Laboratory data

Q: What activation energy of diffusion has been measured for LaCrO3 (for La)?
A: 5 eV.

Q: What activation energy of diffusion has been measured for Fe (Fm-3m, γ, for O, 1173 to 1573 K)?
A: 1.7 eV.

Q: What activation energy of diffusion has been measured for NaCl (extrinsic, low-temperature range, for Cl)?
A: 1.7 eV.

Task: give the experimental result for Si (for Sn, 1323 to 1567 K).
Answer: activation energy of diffusion 4.2 eV

Task: give the experimental result for Si (intrinsic Si, for B).
Answer: activation energy of diffusion 3.5 eV

Task: give the experimental result for NaF (for F, 903 to 1213 K).
Answer: activation energy of diffusion 3.1 eV

Task: give the experimental result for Nb (Im-3m, bcc, dilute limit, below 250 K, for H).
Answer: activation energy of diffusion 0.068 eV

Task: give the experimental result for TlBr (for Br, 523 to 693 K).
Answer: activation energy of diffusion 0.77 eV

Task: give the experimental result for GaAs (F-43m, zincblende, for Sn).
Answer: activation energy of diffusion 2.7 eV

Q: What activation energy of diffusion has been measured for Si (intrinsic Si, singly positive vacancy component, for B)?
A: 3.5 eV.

Task: give the experimental result for Ni3Al (Pm-3m, L1_2, for Ni).
Answer: activation energy of diffusion 3 eV

Task: give the experimental result for Fe (Im-3m, bcc, for N).
Answer: activation energy of diffusion 0.79 eV

Task: give the experimental result for La2CuO4 (orthorhombic, for O, in the basal plane, 873 to 1173 K).
Answer: activation energy of diffusion 0.76 eV

Task: give the experimental result for Fe (lattice self-diffusion, coarse-grained, for Fe).
Answer: activation energy of diffusion 2.5 eV

Q: What activation energy of diffusion has been measured for W (bcc, volume diffusion, for Th)?
A: 5.2 eV.

Q: What activation energy of diffusion has been measured for GaAs (implanted Be, SiO2 cap, low-concentration part of profile, for Be, 923 to 1123 K)?
A: 1.8 eV.

Q: What activation energy of diffusion has been measured for GaSb (for Ga, 931 to 973 K)?
A: 3.1 eV.

Task: give the experimental result for InP (for Co).
Answer: activation energy of diffusion 1.8 eV

Task: give the experimental result for ZnSe (for Cd, 973 to 1223 K).
Answer: activation energy of diffusion 1.9 eV

Q: What activation energy of diffusion has been measured for Fe (δ, for S)?
A: 2.2 eV.

Task: give the experimental result for Si (for C).
Answer: activation energy of diffusion 3.1 eV

Task: give the experimental result for Ni (fcc, for H, 120 to 155 K).
Answer: activation energy of diffusion 0.35 eV

Q: What activation energy of diffusion has been measured for Pb (for Cu)?
A: 0.35 eV.

Q: What activation energy of diffusion has been measured for Si (low dopant concentration, for C, 1323 to 1673 K)?
A: 2.9 eV.

Task: give the experimental result for ZnS (for Zn, 1303 to 1348 K).
Answer: activation energy of diffusion 6.5 eV

Q: What activation energy of diffusion has been measured for Pd (dilute hydrogen isotope in solid Pd, for H, 195 to 773 K)?
A: 0.25 eV.

Task: give the experimental result for Fe (γ, for Fe).
Answer: activation energy of diffusion 2.8 eV

Task: give the experimental result for Si (intrinsic diffusion, nitrogen anneals, for P, 1083 to 1373 K).
Answer: activation energy of diffusion 2.7 eV

Task: give the experimental result for Fe (α, bcc, for N).
Answer: activation energy of diffusion 0.8 eV

Task: give the experimental result for Au (self-diffusion, average of experimental values, for Au).
Answer: activation energy of diffusion 1.8 eV

Task: give the experimental result for Si (approximate value, bulk self-diffusion, for Si).
Answer: activation energy of diffusion 5 eV

Task: give the experimental result for Si (intrinsic diffusion conditions, for Sb).
Answer: activation energy of diffusion 4 eV